Reported measurements

Q: What refractive index has been measured for Ir (at 579 nm)?
A: 2.13.

Task: give the experimental result for ZrSiO4 (I41/amd, at 589 nm, zircon, along c).
Answer: refractive index 1.992

Task: give the experimental result for Y2O3 (at 589 nm, 7-coordinated Y, mean over crystal directions if anisotropic).
Answer: refractive index 1.97

Q: What refractive index has been measured for SiO2 (α-tridymite, single value)?
A: 1.471.

Task: give the experimental result for NaCl (at 1000 nm).
Answer: refractive index 1.53

Task: give the experimental result for GaAs.
Answer: refractive index 3.43

Task: give the experimental result for GaAs (at 500 nm).
Answer: refractive index 4.305

Task: give the experimental result for SrTiO3 (at 2000 nm, cubic).
Answer: refractive index 2.2676

Q: What refractive index has been measured for Si (at 1050 nm)?
A: 3.565.

Task: give the experimental result for Cu (at 589.29 nm).
Answer: refractive index 0.4828

Task: give the experimental result for Rb4CaV10O28(H2O)11 (at 589 nm, least principal value).
Answer: refractive index 1.775

Q: What refractive index has been measured for GaAs (film, 1e+16 carriers per cm³, n-type, thin layer, 5-20 um, 297 K)?
A: 3.4.

Q: What refractive index has been measured for KHCO3 (at 589 nm, kalicinite, middle principal value)?
A: 1.482.

Task: give the experimental result for As2S3 (amorphous, at 4000 nm).
Answer: refractive index 2.41

Task: give the experimental result for Gd2O3 (at 589 nm, cubic, 298 K).
Answer: refractive index 1.96

Task: give the experimental result for NH4Sm(SeO4)2 (at 589 nm, least principal value).
Answer: refractive index 1.68